Reported measurements

composition	band gap (measured) [eV]
ZnGeP2 (pseudodirect, wavelength modulated absorption, 77 K)	2.08